What is the band gap of Zn3GaInS6? It is about 3.26 eV. CdEr2S4's band gap is 1.8 eV.